Measured properties

compound, source, melting point [°C]
P2S5, measured, 275
Cu (99.95% Cu), measured, 1083